{"formula": "Fe0.48S0.52 (P63/mmc, NiAs type, congruent, Fe1-xS at 52 at.% S)", "source": "experimental", "melting point [°C]": 1190}
{"formula": "Sb2Te3 (approximate)", "source": "experimental", "melting point [°C]": 620}
{"formula": "NpF6", "source": "experimental", "melting point [°C]": 54}
{"formula": "CaCl2", "source": "experimental", "melting point [°C]": 775}
{"formula": "B4C (ceramic)", "source": "experimental", "melting point [°C]": 2500}
{"formula": "Ca3N2 (Ia-3, Tl2O3 type)", "source": "experimental", "melting point [°C]": 1200}
{"formula": "Ho2O3 (freezing point)", "source": "experimental", "melting point [°C]": 2330}
{"formula": "Zr5Ge3 (P63/mcm, Mn5Si3 type)", "source": "experimental", "melting point [°C]": 2330}
{"formula": "Co2B (congruent)", "source": "experimental", "melting point [°C]": 1260}
{"formula": "LiClO4 (anhydrous, without decomposition)", "source": "experimental", "melting point [°C]": 247}
{"formula": "KBrO3", "source": "experimental", "melting point [°C]": 350}
{"formula": "Y3Al5O12 (Yb-doped)", "source": "experimental", "melting point [°C]": 1970}
{"formula": "AgTaO3", "source": "experimental", "melting point [°C]": 1170}
{"formula": "CeB6 (Pm-3m, CaB6 type)", "source": "experimental", "melting point [°C]": 2550}
{"formula": "CrCl3 (monoclinic)", "source": "experimental", "melting point [°C]": 1150}
{"formula": "Mo (metal wire)", "source": "experimental", "melting point [°C]": 2600}
{"formula": "W", "source": "experimental", "melting point [°C]": 3410}
{"formula": "Na", "source": "experimental", "melting point [°C]": 97}
{"formula": "CaCr2O4 (Pnma, β)", "source": "experimental", "melting point [°C]": 2170}
{"formula": "NaBr", "source": "experimental", "melting point [°C]": 742}
{"formula": "P2O3 (molecular formula P4O6)", "source": "experimental", "melting point [°C]": 24}
{"formula": "BiF3 (cubic)", "source": "experimental", "melting point [°C]": 725}
{"formula": "NaB(OH)4(H2O)2 (hydrate)", "source": "experimental", "melting point [°C]": 57}
{"formula": "LuVO4 (I41/amd)", "source": "experimental", "melting point [°C]": 1800}
{"formula": "Ca3Si2O7 (incongruent, peritectic)", "source": "experimental", "melting point [°C]": 1470}
{"formula": "Li2SiO3", "source": "experimental", "melting point [°C]": 1200}
{"formula": "WO3", "source": "experimental", "melting point [°C]": 1490}
{"formula": "Cs2HfCl6", "source": "experimental", "melting point [°C]": 820}
{"formula": "LiNbO3 (trigonal, distorted ilmenite type)", "source": "experimental", "melting point [°C]": 1240}
{"formula": "Ce2S3", "source": "experimental", "melting point [°C]": 2060}
{"formula": "BaH2 (orthorhombic)", "source": "experimental", "melting point [°C]": 1200}
{"formula": "K2Hg3Ge2S8 (incongruent)", "source": "experimental", "melting point [°C]": 580}